As measured, K (for K-K) is found to have a bond length of 4.618 Å.